Laboratory data

Experiments find that LaLi(PO3)4 (type I) has a monoclinic angle β of 126.42 °.
Experiment gives NaCa2Mg5Si7AlO22(OH)2 (edenite) a monoclinic angle β of 104.4 °.
Experiment gives LiVO3 (monoclinic, C2/c cell setting) a monoclinic angle β of 110.48 °.
Experiment gives CoYbB5O10 (monoclinic) a monoclinic angle β of 93.9 °.
Experiments find that Ca3Be2(PO4)2(PO3OH)2(H2O)4 (fransoletite) has a monoclinic angle β of 96.5 °.
Experiment gives CaTh(PO4)2 (brabantite) a monoclinic angle β of 103.89 °.
Experiment gives FeZn13 (powder, zeta) a monoclinic angle β of 100.83 °.
Experiments find that Bi2Sr2CuO6 (monoclinic, C2/m or Cm (non-superconducting B phase)) has a monoclinic angle β of 105.4 °.
Experiment gives NiWO4 (MgWO4 type) a monoclinic angle β of 89.7 °.
Experiment gives Na2RbC60 (powder, monoclinic polymer, 2.5 K) a monoclinic angle β of 133.63 °.
Experiment gives Mg0.5Zr2(PO4)3 (monoclinic, 298 K) a monoclinic angle β of 90.466 °.
Experiment gives FePS (arsenopyrite type, 298 K) a monoclinic angle β of 112.2 °.